Values from experiment

composition	elastic constant C46 (experimental) [GPa]
Na0.396K0.005Mg0.537Ca0.550Fe0.072Cr0.022Ti0.007Mn0.001Al0.433Si1.971O6 (omphacite, hydrous, ~710 ppm water, 298 K)	8.7
CaSO4(H2O)2 (gypsum)	-1.1